Laboratory data

- CdAs2 (298.15 K): formation enthalpy (measured) -18 kJ/mol
- NiSO4(H2O)7 (298 K): formation enthalpy (measured) -2980 kJ/mol
- Na2HPO4(H2O)12 (monoclinic, 298 K): formation enthalpy (measured) -5300 kJ/mol
- Cu2O: formation enthalpy (measured) -167 kJ/mol
- Dy(IO3)3 (298.15 K): formation enthalpy (measured) -1380 kJ/mol
- Nb2C (Mo2C type, hexagonal, 298 K): formation enthalpy (measured) -190 kJ/mol
- Ca2Pb (298 K): formation enthalpy (measured) -215 kJ/mol
- MgO (coarse-crystalline, 298 K): formation enthalpy (measured) -602 kJ/mol
- KOH (α, 298.15 K): formation enthalpy (measured) -425 kJ/mol
- Mg(OH)2 (hexagonal, 298 K): formation enthalpy (measured) -925 kJ/mol
- Ta2C (298 K): formation enthalpy (measured) -203 kJ/mol
- MnS (298 K): formation enthalpy (measured) -205 kJ/mol
- UO3(H2O)2 (Pbca, β, 298.15 K): formation enthalpy (measured) -1830 kJ/mol
- Fe2SiO4 (fayalite, 298 K): formation enthalpy (measured) -1480 kJ/mol
- TiF3 (R-3c, 298.15 K): formation enthalpy (measured) -1440 kJ/mol
- C (diamond, relative to graphite, 298.15 K): formation enthalpy (measured) 1.9 kJ/mol
- B2S3 (298 K): formation enthalpy (measured) -241 kJ/mol
- Cu9BiSe6 (298 K): formation enthalpy (measured) -313 kJ/mol
- IrS2: formation enthalpy (measured) -126 kJ/mol
- Cu3N (Pm-3m, D0_9, 298.15 K): formation enthalpy (measured) 74 kJ/mol
- Ti3O5 (298 K): formation enthalpy (measured) -2450 kJ/mol
- Mg2SiO4 (wadsleyite, 298 K): formation enthalpy (measured) -2140 kJ/mol
- TiO (298.15 K): formation enthalpy (measured) -543 kJ/mol
- ZrBr2: formation enthalpy (measured) -410 kJ/mol
- Ca5(PO4)3F (fluorapatite, 298 K): formation enthalpy (measured) -6870 kJ/mol
- ZrO2 (293 K): formation enthalpy (measured) -1100 kJ/mol
- CaCl2(H2O)2 (orthorhombic, 298 K): formation enthalpy (measured) -1400 kJ/mol
- V2O3 (298 K): formation enthalpy (measured) -1210 kJ/mol
- PrCl3(H2O)7 (298 K): formation enthalpy (measured) -3180 kJ/mol
- K2SiO3 (298 K): formation enthalpy (measured) -1550 kJ/mol
- SiO2 (α-tridymite, 298.15 K): formation enthalpy (measured) -908 kJ/mol
- LiNO2 (298 K): formation enthalpy (measured) -372 kJ/mol